Al (polycrystal, >99.5% pure, annealed, 298 K) | experimental | linear thermal expansion coefficient 23.6 10⁻⁶/K